{"formula": "Sr0.4Ca0.6TiO3 (ceramic, microwave frequency)", "source": "measured", "static permittivity": 218}
{"formula": "BiCo0.45Ti0.45Fe0.1O3 (ceramic, at 1 MHz, ball-milled 30 h, grain size about 250 nm, 473 K)", "source": "measured", "static permittivity": 394}
{"formula": "KH2PO4 (at 100 kHz, along a, 298 K)", "source": "measured", "static permittivity": 43}
{"formula": "NaClO3 (eps11, constant stress, 1 kHz, 301 K)", "source": "measured", "static permittivity": 5.8}
{"formula": "NaNO2 (small alternating voltage, along b, 298 K)", "source": "measured", "static permittivity": 8}
{"formula": "CaMg(CO3)2 (dolomite, in the basal plane, 293 K)", "source": "measured", "static permittivity": 8}
{"formula": "AlN (ceramic, at 1 MHz, >99.6% purity)", "source": "measured", "static permittivity": 8.9}
{"formula": "Ba4.2933Sm9.4044Ti17.2Al0.8O54 (ceramic, at microwave frequency)", "source": "measured", "static permittivity": 72}
{"formula": "SiO2 (amorphous, at 60 Hz)", "source": "measured", "static permittivity": 3.8}
{"formula": "ZrSiO4 (zircon, along c)", "source": "measured", "static permittivity": 13}
{"formula": "CuCl (at 3 MHz, 293 K)", "source": "measured", "static permittivity": 10}
{"formula": "SiO2 (quartz, average over directions)", "source": "measured", "static permittivity": 4.9}
{"formula": "BN (ceramic, hot pressed, microwave to millimetre-wave)", "source": "measured", "static permittivity": 4.9}
{"formula": "Al2O3 (ceramic, 99.5% pure, 3.89 g/cm3, at 1 kHz)", "source": "measured", "static permittivity": 9.9}
{"formula": "CuGaSe2 (I-42d, chalcopyrite, directional average (2 perpendicular + parallel)/3, 300 K)", "source": "measured", "static permittivity": 11}
{"formula": "KAlSi3O8 (orthoclase, var. adularia, at radio frequencies, along b)", "source": "measured", "static permittivity": 5.8}